Experimental results

Researchers measured ZnO (film, direct, pulsed laser deposited, annealed at 373 K, Tauc plot) and found that its optical gap is 3.2 eV.